SrSiO3 (at 589 nm, along c) | experimental | refractive index 1.637
NH4H2AsO4 (at 589.3 nm, tetragonal, paraelectric, along c) | experimental | refractive index 1.5217
ZnS (F-43m, at 650 nm, sphalerite, synthetic) | experimental | refractive index 2.346
YAlO3 (at 589.3 nm, greatest principal value) | experimental | refractive index 1.9514
Ge (at 2700 nm) | experimental | refractive index 4.055
CsI (infrared optical material) | experimental | refractive index 1.74
Sb2S3 (Pnma, at 656 nm, stibnite, larger of two measured principal indices) | experimental | refractive index 4.69
MgO (at 656.3 nm, periclase) | experimental | refractive index 1.7335
Ba5.3Na0.7Nb8.7Ti1.3O30 (in the basal plane, 298 K) | experimental | refractive index 2.3275
Ca0.93Mg0.04Fe0.01Ti0.94Al0.07Si0.02O3 (perovskite, crystals in titania-bearing blast-furnace slag) | experimental | refractive index 2.37
Al(OH)3 (mean index) | experimental | refractive index 1.57
RbI (at 589.3 nm) | experimental | refractive index 1.65
LiTaO3 (at 632 nm, in the basal plane) | experimental | refractive index 2.175
Pb2(CO3)Cl2 (at 589 nm, phosgenite, along c) | experimental | refractive index 2.1446
InAs (at the band gap energy) | experimental | refractive index 3.52
C (diamond, within 550-650 nm) | experimental | refractive index 2.42